Reported measurements

| composition | linear thermal expansion coefficient [10⁻⁶/K], experimental |
|---|---|
| Fe (573 to 673 K) | 15 |
| Cr3C2 (Pnma, orthorhombic D5_10 type, 298 to 1273 K) | 9.9 |
| Sb (rhombohedral, in the basal plane, 313 K) | 8.8 |
| SiO2 (amorphous, fused quartz, 289 to 773 K) | 0.57 |
| Pb (polycrystal, cast, on heating, 293 to 573 K) | 31 |
| LiNbO3 (along a, 298 K) | 15 |
| NiO (300 K) | 10 |
| Os (600 K) | 5.5 |